Measured properties

| composition | refractive index, experimental |
|---|---|
| KAl2(PO4)2OH(H2O)2 (at 589 nm, monoclinic, greatest principal value) | 1.6 |
| MnO(OH) (at 671 nm, manganite, lithium line, middle principal value) | 2.2 |